Na2RbP3O9 (incongruent) | experimental | melting point 785 K
PF3 | experimental | melting point 121.5 K
Al (fcc, 99.996% purity) | experimental | melting point 933.2 K
TlCl (cubic) | experimental | melting point 702 K
W (approximate) | experimental | melting point 3672 K
Cu2Gd (incongruent) | experimental | melting point 1143 K
SeF4 | experimental | melting point 264 K
PuP | experimental | melting point 2870 K
HgIn2Te4 (I-4, defect chalcopyrite, structure assignment marked uncertain) | experimental | melting point 980 K
BaCd(PO3)4 | experimental | melting point 1089 K
HfBe13 (face-centered cubic) | experimental | melting point 1866 K
GaTe (monoclinic) | experimental | melting point 1097 K